CdTeO₃
Band gap: 3.9 eV

CdSe0.4Te0.6
Band gap: 1.4 eV